Reported measurements

| composition | band gap [eV], measured |
|---|---|
| Al2O3 (α) | 8.7 |
| Na2La2Ti3O10 (powder) | 3.5 |
| GaAs (direct, high-purity, optical absorption, 90 K) | 1.51 |
| InN (P63mc, film, wurtzite, direct, Varshni fit extrapolated to 0 K, optical absorption edge, 0 K) | 0.69 |
| AlB12 (β, thermal gap, from data above about 700 K, electrical conductivity) | 2.5 |
| Al0.3Ga0.7As (298 K) | 1.8 |
| ZnS (300 K) | 3.84 |
| CrCl3 (monolayer, MBE-grown monolayer, scanning tunnelling spectroscopy) | 1.6 |